Laboratory data

## Ru (P63/mmc, hcp, 573 K)
Experimental results
elastic constant C12: 188 GPa

## RbBr (Fm-3m, NaCl structure, adiabatic, 298 K)
Experimental results
elastic constant C12: 4.9 GPa

## CsBr (80 K)
Experimental results
elastic constant C12: 10 GPa

## InSb (F-43m, zincblende)
Experimental results
elastic constant C12: 36 GPa